composition	static permittivity (measured)
Si (at 10 GHz, resistivity 1e3 ohm cm)	11.7